Measured properties

formula & method & activation energy of diffusion [eV] \\
\hline
Al (bulk, approximate, from electromigration, for Al) & experiment & 1.4 \\